Measured properties

| formula | refractive index, experimental |
|---|---|
| Sr(NO3)2 (at 589 nm) | 1.586 |
| TiO2 (at 633 nm, rutile, in the basal plane, 298 K) | 2.58 |
| Ir (at 729 nm) | 2.69 |
| TlBr (at 440 nm) | 2.65 |
| Sc2B2O5F2 (at 589 nm) | 1.598 |
| Cu2Mg2(CO3)(OH)6(H2O)2 (at 589 nm, callaghanite, greatest principal value) | 1.68 |
| CaB2O4(H2O)3 (at 589 nm, nifontovite, middle principal value) | 1.578 |
| H2O (at 589 nm, ice, mean index) | 1.309 |
| Ge2Sb2Te5 (film, at 780 nm, crystalline, 298 K) | 4.7 |
| SiO2 (amorphous, at 63.58 nm, glass) | 0.879 |
| Mg3(PO4)2(H2O)8 (at 589 nm, bobierrite, natural mineral, middle principal value) | 1.52 |
| CuTeO3(H2O) (at 589 nm, graemite, least principal value) | 1.92 |